Reported measurements

NiCl2 (CdCl2 type) | measured | Curie-Weiss temperature 67 K
EuS0.9955Cl0.0045 (Fm-3m, rock-salt) | measured | Curie-Weiss temperature 36 K
PuPd2Sn | measured | Curie-Weiss temperature -30 K
YbCo2Zn19.52Cd0.48 (fitted above 100 K, along [111]) | measured | Curie-Weiss temperature -5.2 K
Nb2Co4O9 | measured | Curie-Weiss temperature -10 K
Cr2(SO4)3 (90 to 900 K) | measured | Curie-Weiss temperature -16 K
Cr11Ge19 | measured | Curie-Weiss temperature 55 K
CsMg0.92Mn0.08Br3 | measured | Curie-Weiss temperature -17 K
MnTe2 (Pa-3, pyrite) | measured | Curie-Weiss temperature -430 K
LiCoPO4 (Pnma) | measured | Curie-Weiss temperature -90 K
Nd2(SO4)3(H2O)8 (Curie-Weiss fit, 83 to 373 K) | measured | Curie-Weiss temperature -45 K
EuTe | measured | Curie-Weiss temperature -4 K